{"formula": "Lu2Hf2O7 (Fm-3m, defect-fluorite)", "source": "measured", "density [g/cm³]": 9.9}
{"formula": "FeTa2O6 (skogbolite (tetragonal), specific gravity of mineral)", "source": "measured", "density [g/cm³]": 7.8}
{"formula": "IrP2", "source": "measured", "density [g/cm³]": 9.3}
{"formula": "PbF2", "source": "measured", "density [g/cm³]": 8.2}